Reported measurements

By experiment, one obtains for Mg (78.2 K) a resistivity of 0.53 μΩ cm.
Measurements on Pt0.7Ir0.3 (annealed at 1000 C, 273 K) yield a resistivity of 32.9 μΩ cm.
By experiment, one obtains for Re (P63/mmc, hcp, 773 K) a resistivity of 52.6 μΩ cm.
Measurements on Rh (ideal part, residual resistivity 0.0084 uohm cm separated, 1750 K) yield a resistivity of 40.9 μΩ cm.
By experiment, one obtains for ZrN (Fm-3m, NaCl type) a resistivity of 14 μΩ cm.
By experiment, one obtains for K3C60 a resistivity of 5200 μΩ cm.
By experiment, one obtains for NiSi2 (film, approximate, metal on poly-Si, sintered at 900 C) a resistivity of 50 μΩ cm.
By experiment, one obtains for Mo2Ti2AlC3 (polycrystal, electrical conductivity, 99% dense, 300 K) a resistivity of 244 μΩ cm.
By experiment, one obtains for CoSi2 (film, co-sputtered alloy film, sintered at 900 C, 300 K) a resistivity of 25 μΩ cm.
Measurements on Pt0.734Ir0.194Ni0.032Cr0.036Y0.004 (solid-solution alloy, composition converted from wt%) yield a resistivity of 42 μΩ cm.
Measurements on Fe0.259Ni0.741 (303 K) yield a resistivity of 18.9 μΩ cm.
By experiment, one obtains for Pt (298 K) a resistivity of 10.81 μΩ cm.
By experiment, one obtains for Pt (heading says room temperature, text says near 0 C) a resistivity of 9.81 μΩ cm.
By experiment, one obtains for Cu0.7962Pd0.2038 (273 K) a resistivity of 16.87 μΩ cm.
By experiment, one obtains for Au (given as conductivity, 293 K) a resistivity of 2.21 μΩ cm.
By experiment, one obtains for Hg (solid, conductivity, solid, 222.9 K) a resistivity of 21.3 μΩ cm.
By experiment, one obtains for Ti0.84Mo0.16 (298 K) a resistivity of 117 μΩ cm.
By experiment, one obtains for Fe (Im-3m, bcc, ideal resistivity, impurity part subtracted, 273.15 K) a resistivity of 8.71 μΩ cm.
Measurements on Gd0.56Nb0.44 (amorphous, 298 K) yield a resistivity of 170 μΩ cm.
By experiment, one obtains for ZrBe13 (300 K) a resistivity of 16.4 μΩ cm.
By experiment, one obtains for CoSi (film) a resistivity of 80 μΩ cm.
Measurements on Ti (alpha, hexagonal, commercially pure, 293 K) yield a resistivity of 50 μΩ cm.
Measurements on Fe (ideal (phonon) part, residual resistivity subtracted, 295 K) yield a resistivity of 9.8 μΩ cm.
Measurements on Fe (residual resistivity subtracted, 150 K) yield a resistivity of 3.1 μΩ cm.
By experiment, one obtains for In a resistivity of 7.69 μΩ cm.
Measurements on Nb2N (293 K) yield a resistivity of 142 μΩ cm.
By experiment, one obtains for NbGe2 (298 K) a resistivity of 67 μΩ cm.
Measurements on Au (293 K) yield a resistivity of 2.18 μΩ cm.
By experiment, one obtains for Al3Mg2 (polycrystal, β, 300 K) a resistivity of 41.3 μΩ cm.
By experiment, one obtains for Cu60Ti40 (amorphous, metallic glass, approximate value) a resistivity of 190 μΩ cm.
By experiment, one obtains for Ti (α, close-packed hexagonal) a resistivity of 42 μΩ cm.
By experiment, one obtains for Fe (pure, 293 K) a resistivity of 9.71 μΩ cm.